Q: What superconducting temperature has been measured for Nb (zero field)?
A: 9.2 K.

Task: give the experimental result for Nb3Ge.
Answer: superconducting temperature 23.3 K

Task: give the experimental result for AlNb3.
Answer: superconducting temperature 17.14 K

Q: What superconducting temperature has been measured for Ga (film, γ, fine-grained film deposited in oxygen, tentative phase assignment)?
A: 7.9 K.

Q: What superconducting temperature has been measured for Zr3Al?
A: 0.73 K.

Q: What superconducting temperature has been measured for Nb2PdS5 (C2/m, polycrystal)?
A: 5.9 K.

Task: give the experimental result for BaPb0.75Bi0.25O3 (ceramic, perovskite, approximate, maximum of the composition series).
Answer: superconducting temperature 13 K

Task: give the experimental result for NbO (NaCl type with ordered vacancies).
Answer: superconducting temperature 1.2 K

Q: What superconducting temperature has been measured for Mo3Ir (Pm-3n, A15, composition may be off stoichiometry)?
A: 8.5 K.

Q: What superconducting temperature has been measured for Pb90Cu10 (amorphous, approximate)?
A: 6 K.

Q: What superconducting temperature has been measured for Al (bulk value)?
A: 1.2 K.

Q: What superconducting temperature has been measured for ErRh4B4?
A: 8.6 K.

Task: give the experimental result for Mo0.95Re0.05 (bcc).
Answer: superconducting temperature 1.5 K

Task: give the experimental result for ErMo6S8 (R-3, Chevrel phase, rhombohedral).
Answer: superconducting temperature 1.9 K

Q: What superconducting temperature has been measured for Mo0.42Re0.58 (σ)?
A: 6.5 K.

Task: give the experimental result for Rb3C60 (crystals used in carbon isotope substitution study).
Answer: superconducting temperature 31 K

Task: give the experimental result for Ge10Lu5Rh4 (Sc5Co4Si10 type).
Answer: superconducting temperature 2.79 K

Q: What superconducting temperature has been measured for ErRh4B4 (re-enters normal ferromagnetic state near 1 K)?
A: 8.5 K.

Q: What superconducting temperature has been measured for SN (polymeric (SN)x, approximate)?
A: 0.25 K.

Task: give the experimental result for V2Zr (rhombohedral).
Answer: superconducting temperature 8 K

Task: give the experimental result for AlZr3 (Pm-3m, L1_2).
Answer: superconducting temperature 0.73 K

Task: give the experimental result for CeCu2Si2 (onset, zero pressure).
Answer: superconducting temperature 0.64 K

Task: give the experimental result for YBa2Cu3O7 (film, (103) film on SrTiO3(110), grown at 680 C, current along substrate <100>).
Answer: superconducting temperature 84 K

Task: give the experimental result for SN ((SN)x polymer).
Answer: superconducting temperature 0.26 K

Q: What superconducting temperature has been measured for CsOs2O6 (Fd-3m, beta-pyrochlore)?
A: 3.3 K.

Q: What superconducting temperature has been measured for FeS (approximate, layered FeSe-type structure)?
A: 5 K.

Q: What superconducting temperature has been measured for Re (hexagonal close-packed)?
A: 1.7 K.

Q: What superconducting temperature has been measured for In0.5Te0.5 (Pm-3m, simple cubic, metastable phase)?
A: 2.19 K.

Task: give the experimental result for Ho1.2Mo6Se8.
Answer: superconducting temperature 6.1 K

Q: What superconducting temperature has been measured for YBa2Cu3O7 (film, in situ film on SrTiO3, grown at 600 C)?
A: 92 K.

Task: give the experimental result for Nb3Au (Im-3m, bcc, completely disordered).
Answer: superconducting temperature 1.2 K

Task: give the experimental result for MgB2 (P6/mmm, AlB2 type, approximate value).
Answer: superconducting temperature 40 K